Ce (polycrystal, 298 K) by measurement -> Young's modulus 30.3 GPa
MgF2 (293 K) by measurement -> Young's modulus 142 GPa
C (monolayer, graphene, in the basal plane) by measurement -> Young's modulus 1010 GPa
C (Fd-3m, diamond, along [111]) by measurement -> Young's modulus 1208 GPa
Al2O3 (filament, along its axis) by measurement -> Young's modulus 390 GPa
Ti (P63/mmc, polycrystal, α (hcp), untextured, approximate, 298 K) by measurement -> Young's modulus 115 GPa
Al2O3 (ceramic, commercial sintered alumina, 99.7 wt% Al2O3, density 3.94) by measurement -> Young's modulus 371 GPa
SiO2 (amorphous, 298 K) by measurement -> Young's modulus 72.845 GPa
Eu by measurement -> Young's modulus 18 GPa
Cr0.4298Al0.5702N (film, fcc) by measurement -> Young's modulus 269 GPa
W (Im-3m, bcc, 293 K) by measurement -> Young's modulus 415 GPa
MgAl2O4 (Fd-3m, ceramic, spinel, sintered, 298 K) by measurement -> Young's modulus 226 GPa
Au (fcc) by measurement -> Young's modulus 74.5 GPa
Mg (hexagonal) by measurement -> Young's modulus 45.15 GPa
C (amorphous, vitreous carbon) by measurement -> Young's modulus 21.57 GPa
Co0.5128Al0.4850 (Pm-3m, polycrystal, B2, 783 K) by measurement -> Young's modulus 263 GPa